composition & method & hyperfine field [T] \\
\hline
ErRh4B4 (for Er, 0.1 K) & experiment & 770 \\
Fe (powder, α, unreacted iron in ball-milled mixture with SnO2, for Fe, 298 K) & experiment & 33 \\
Pr2Fe14B (8j1 site, for Fe, 298 K) & experiment & 27.5 \\
Gd(Fe0.83Al0.17)12 (I4/mmm, ThMn12 type, average over sites, annealed at 450 C, for Fe, 298 K) & experiment & 23 \\
Fe3O4 (mixed Fe3+/Fe2+ site, component of multiphase Fe-Si sample, for Fe, 298 K) & experiment & 44.8 \\
Li0.38Zn0.2Ni0.04Fe2.38O4 (Fd-3m, spinel, tetrahedral A site, for Fe) & experiment & 39.1 \\
Pr2Fe17 (R-3m, Th2Zn17 type, 18h site, first of two inequivalent sextets, for Fe, 85 K) & experiment & 26.6 \\
Fe0.51Cr0.49 (powder, bcc, mean of hyperfine field distribution, filed coarse-grained alloy, for Fe) & experiment & 16 \\
CeCo4B (2c site, for Co, 1.5 K) & experiment & 8.32 \\
FeCrO3 (α (haematite), sextet, for Fe, 300 K) & experiment & 49.7 \\
MgFe2O4 (Fd-3m, ceramic, spinel, octahedral [B] site, bulk value, inversion degree 0.91, for Fe, 3 K) & experiment & 53.47 \\
Fe1.80Sn0.20O3 (powder, corundum-related alpha-Fe2O3 type, larger-field sextet of two, for Fe, 600 K) & experiment & 36.5 \\
TbCo2Fe2B (2c site, for Fe, 85 K) & experiment & 19.61 \\
Fe (dilute Tb-160 impurity implanted in Fe, high-field substitutional site, two-component fit, for Tb) & experiment & 380 \\
Fe3Ge (Pm-3m, L1_2, for Fe, 298 K) & experiment & 24.7 \\
ZnFe2O4 (spinel, tetrahedral A site, transferred field, approximate, near ordering temperature, for Zn, 10 K) & experiment & 0.2 \\
EuSe (ferromagnetic NNNN spin structure, for Eu) & experiment & 32.65 \\
Ho3Fe5O12 (garnet, tetrahedral d site, for Fe, 77 K) & experiment & 47.6 \\
BaFe11.5Mn0.5O19 (powder, hexaferrite, 4f1 site, for Fe, 300 K) & experiment & 48.3 \\
Fe (at dilute 91Y impurity in Fe host, field negative, low temperature, for Y) & experiment & 29.4 \\
FeOOH (α (goethite), octahedral Fe3+, for Fe, 298 K) & experiment & 38.4 \\
FeOOH (β, for Fe, 80 K) & experiment & 48.5 \\
NiFeF5(H2O)2 (powder, inverse weberite, Fe3+ site, for Fe, 4.2 K) & experiment & 50.8 \\
Fe65Si35 (powder, bcc, mean of distribution, mechanically alloyed 75 h, nanocrystalline, for Fe, 298 K) & experiment & 14.8 \\
LaFeO3 (powder, perovskite, octahedral Fe3+ site; LaFeO3 component of a multiphase powder, for Fe, 78 K) & experiment & 56.2 \\
Fe (dilute implanted 161Dy impurity in iron, well-defined-field fraction (about 55%), for Dy, 298 K) & experiment & 450 \\
Fe (dilute impurity in iron host, for Ru) & experiment & 49 \\
CuFeO2 (fourth of four ferric sublattices, broadened lines, for Fe, 12 K) & experiment & 38.7 \\
EuFe2As2 (saturation value, for Eu) & experiment & 26 \\
BaFe12O19 (ceramic, M-type hexaferrite, 12k site, for Fe) & experiment & 41.09 \\
Ho2Co7B3 (Co 2c site, for Co, 4.2 K) & experiment & 13.5 \\
Tb3Fe27Cr2 (polycrystal, site group 1 (Fe3, Fe6, Fe7), for Fe, 4.2 K) & experiment & 34.6 \\